[lab-measured] LaCrO3 (orthorhombic, Pnma setting): unit cell = a = 5.486 Å, b = 7.768 Å, c = 5.525 Å
[lab-measured] PdCu3 (Pm-3m, L1_2): unit cell = a = 3.722 Å
[lab-measured] Y (P63/mmc, powder, α, hcp, 298 K): unit cell = a = 3.651 Å, c = 5.747 Å
[lab-measured] Ni49.0Mn25.5Ga20.0Fe5.5 (polycrystal, 14M monoclinic martensite, cubic-derived axes, monoclinic angle gamma 90.4 deg, 298 K): unit cell = a = 6.2 Å, b = 5.764 Å, c = 5.506 Å
[lab-measured] PbSO4 (anglesite, orthorhombic): unit cell = b = 8.48 Å
[lab-measured] NaFe3Al6(BO3)3Si6O18(OH)4 (schorl (tourmaline)): unit cell = a = 16.03 Å, c = 7.15 Å
[lab-measured] Bi2Se2Te (skippenite): unit cell = a = 4.183 Å, c = 29.12 Å
[lab-measured] AgI (Im-3m, α, above 146 C): unit cell = a = 5.03 Å